The conduction band of Ge30P16Te8 lies around 0.62 eV above its valence band.

CuTe2Cl has a band gap of 1.2 eV.

AgTe3 is metallic, so its band gap is 0 eV.

Another example is AgTlTe2, with a band gap of 0.6 eV.